composition	bond length (lab-measured) [Å]
SrSnO3 (Pm-3m, perovskite, for Sn-O)	2
S (S8 molecular, for S-S)	2
Zr2Ni (polycrystal, for Ni-Zr)	2.7
Zr2(OH)2(SO4)3(H2O)4 (shorter of two Zr-O distances, for Zr-O)	2.2